Reported measurements

- ZnSe (polycrystal, CVD): heat capacity (lab-measured) 49 J/(mol K)
- InP (F-43m, sphalerite, 298.2 K): heat capacity (lab-measured) 45.4 J/(mol K)
- Sn (white tin, 293 K): heat capacity (lab-measured) 26.8 J/(mol K)
- MgCl2: heat capacity (lab-measured) 75.6 J/(mol K)
- Cu (typical engineering value): heat capacity (lab-measured) 24.8 J/(mol K)
- Fe (99.12% purity, 293 K): heat capacity (lab-measured) 26 J/(mol K)
- Si0.7Ge0.3 (n-type, 296 K): heat capacity (lab-measured) 21.32 J/(mol K)
- Pt (Fm-3m, fcc, 298 K): heat capacity (lab-measured) 25.85 J/(mol K)